SiO2 (amorphous, fused quartz, 298 K) | experimental | Poisson's ratio 0.17
Fe (bcc) | experimental | Poisson's ratio 0.291
Fe0.651Ni0.349 (polycrystal, 298 K) | experimental | Poisson's ratio 0.259
Al2O3 (ceramic, 99.5% pure, dense) | experimental | Poisson's ratio 0.25
Cu (Fm-3m, A1 (fcc)) | experimental | Poisson's ratio 0.343
BeO (ceramic, 99.5% beryllia, about 95% dense) | experimental | Poisson's ratio 0.26
SiC (ceramic, hot-pressed, 773 K) | experimental | Poisson's ratio 0.19
WC1.007 (ceramic, hot-pressed, 15% porosity, adjusted to zero porosity, 298 K) | experimental | Poisson's ratio 0.185
SiC (ceramic) | experimental | Poisson's ratio 0.25
SrCl2 (Fm-3m, fluorite, Hill average of single-crystal constants, 298 K) | experimental | Poisson's ratio 0.327
Ge2Se3 (amorphous, glass) | experimental | Poisson's ratio 0.258
Th0.977Ca0.023O1.977 (ceramic, ThO2 + 0.5 wt% CaO, sintered, 773 K) | experimental | Poisson's ratio 0.281
MgO (isotropic average from single-crystal constants, 800 K) | experimental | Poisson's ratio 0.194
LiF (Fm-3m, rocksalt) | experimental | Poisson's ratio 0.22
SmS (Fm-3m, polycrystal, NaCl type) | experimental | Poisson's ratio 0.208
Mg2SiO4 (polycrystal, orthorhombic, polycrystal average from single-crystal data, 293 K) | experimental | Poisson's ratio 0.239
UN (cubic) | experimental | Poisson's ratio 0.24
UO2 (Fm-3m, fluorite, Hill average of measured single-crystal constants, 296 K) | experimental | Poisson's ratio 0.324
Al2O3 (alumina, 298 K) | experimental | Poisson's ratio 0.22
Ca (polycrystal, fcc) | experimental | Poisson's ratio 0.31
U (Cmcm, polycrystal, α) | experimental | Poisson's ratio 0.23
UO2 (ceramic, extrapolated to zero porosity, 298 K) | experimental | Poisson's ratio 0.33
MgCO3 | experimental | Poisson's ratio 0.25
Si3N4 (amorphous, film) | experimental | Poisson's ratio 0.3